{"formula": "LaTiO3 (Pnma, ceramic, sintered, oxygen excess about 0.05, 290 K)", "source": "measured", "resistivity [μΩ cm]": 800}